[experimental] CoCl2 (hexagonal): melting point = 740 °C